Reported measurements

composition, source, density [g/cm³]
Po (293 K), experimental, 9.24
"U0.8Pu0.2O2 (Fm-3m, fluorite, 298 K)", experimental, 11.074
"NaAlSi2O6 (jadeite, specific gravity)", experimental, 3.3
"PrMn2Si2 (I4/mmm, powder, ThCr2Si2 type, from lattice constants, 293 K)", experimental, 5.94
"HgSO4 (orthorhombic, experimental density)", experimental, 6.49
"(Lu0.707Y0.293)2SiO5 (C2/c, Ce-doped, from X-rays, 298 K)", experimental, 6.558
"Zr2SC (P63/mmc, theoretical density from lattice parameters)", experimental, 6.2
TiO, experimental, 4.88
"AlSeI (P21/m, monoclinic)", experimental, 3.3
"TaI5 (orthorhombic, 299 K)", experimental, 5.8
"DyRh1.1Sn3.6 (phase III, face-centred cubic, 298 K)", experimental, 8.8
Ti3AlC2 (312 MAX phase), experimental, 4.2
"C (P63/mmc, graphite, 298 K)", experimental, 2.27
Pt (initial density of shock-wave sample), experimental, 21.4
Al2Si4O10(OH)2 (pyrophyllite), experimental, 2.863
K2CO3(H2O)2 (monoclinic), experimental, 2.043
"GaF3 (powder, after heating to 630 C in F2)", experimental, 4.47
"KF (cubic, 298 K)", experimental, 2.48
"C (graphite, theoretical density from X-ray data, 293 K)", experimental, 2.25
"UO2 (Fm-3m, fluorite, X-ray density, 296 K)", experimental, 10.97
"Nd (β, cubic, β phase)", experimental, 6.8
Ca3N2 (298 K), experimental, 2.6
"Ce2(CO3)3(H2O)4 (P21212, calkinsite, calculated from cell)", experimental, 3.27
"Ca2Al2Si3O10(OH)2 (prehnite, natural mineral, typical average)", experimental, 2.87
"SiO2 (amorphous, vitreous, vitreous silica, code AQ)", experimental, 2.2
"Eu2SnS4 (orthorhombic, calculated from X-ray doubled cell)", experimental, 4.77
"CaSO4 (Cmcm, anhydrite)", experimental, 2.96
"U (P42/mnm, beta, tetragonal, calculated from lattice constants, 973 K)", experimental, 18.14
"KBrO3 (trigonal, 290.65 K)", experimental, 3.27
"Ag2MnSnS4 (monoclinic, from X-ray cell)", experimental, 4.56
"SiC (α, black and green abrasive grades alike)", experimental, 3.2
"CoSe2 (Pa-3, trogtalite, pyrite type, cubic)", experimental, 7.09